Experimental results

As measured, Rh (film, evaporated film, for H2) is found to have a heat of adsorption of 109 kJ/mol. As measured, Zr (polycrystal, zero coverage limit, for CO, 298 K) is found to have a heat of adsorption of 620 kJ/mol. W (chemisorption, for O2) was studied experimentally, and its heat of adsorption equals 811 kJ/mol. As measured, KBr ((100) face, for Ar) is found to have a heat of adsorption of 10 kJ/mol. Ir ((110) face, for CO) was studied experimentally, and its heat of adsorption equals 155 kJ/mol. Ir ((100) face, low coverage, for CO) was studied experimentally, and its heat of adsorption equals 146 kJ/mol. As measured, W (physisorption, for Ar) is found to have a heat of adsorption of 8 kJ/mol. As measured, Ag (for CO) is found to have a heat of adsorption of 13 kJ/mol. As measured, W (physisorption, small fractional coverage, for Kr) is found to have a heat of adsorption of 18 kJ/mol. As measured, NaCl (second-law, tracer amounts, for ReCl5) is found to have a heat of adsorption of 64 kJ/mol. SiO2 (second-law, tracer amounts, for HTcO4) was studied experimentally, and its heat of adsorption equals 47 kJ/mol. W (chemisorption, for N2) was studied experimentally, and its heat of adsorption equals 357 kJ/mol. Ni ((111) face, initial heat, vanishing coverage, dissociative, for H2) was studied experimentally, and its heat of adsorption equals 96 kJ/mol. As measured, Ni ((111) face, for N2) is found to have a heat of adsorption of 20 kJ/mol. Cu ((100) face, initial heat, low coverage, for CO) was studied experimentally, and its heat of adsorption equals 58 kJ/mol. W ((111) face, for H2) was studied experimentally, and its heat of adsorption equals 155 kJ/mol.